Values from experiment

Eu2Ge2Se5 (powder, monoclinic) was studied experimentally, and its density equals 5.96 g/cm³.
CsCdCeSe3 (orthorhombic, calculated from X-ray cell, 153 K) was studied experimentally, and its density equals 5.233 g/cm³.
As measured, Dy (hcp) is found to have a density of 8.54 g/cm³.
As measured, Na2B4O7(H2O)10 (borax, specific gravity, rounded) is found to have a density of 1.7 g/cm³.